Values from experiment

composition, source, superconducting temperature [K]
"CsOs2O6 (Fd-3m, beta-pyrochlore)", measured, 3.3
PbMo6S8, measured, 14.4
"Bi0.26Tl0.74 (Pm-3m, AuCu3 type)", measured, 4.15
W (bulk), measured, 0.0154